Laboratory data

| composition | core-level binding energy [eV], measured |
|---|---|
| FePd(CN)6 (Fm-3m, Prussian Blue type, 1s, for C) | 287.1 |
| Zr (3d5/2, for Zr) | 179 |
| Ce (4d, spin-orbit pair not separated, for Ce) | 109 |
| BN (powder, hexagonal, B 1s, B-N component, in unmilled Si/graphite/h-BN powder mixture, for B) | 190.5 |